Measured properties

PbTe (300 K) was studied experimentally, and its electron mass equals 0.22 m_e.

Hg0.838Cd0.162Te (7.1e+15 carriers per cm³, at the Fermi level, not band edge; degenerate n-type, liquid-helium temperatures) was studied experimentally, and its electron mass equals 0.0076 m_e.

Si (transverse, 4.2 K) was studied experimentally, and its electron mass equals 0.1905 m_e.

PbSe (density-of-states, approximate) was studied experimentally, and its electron mass equals 0.3 m_e.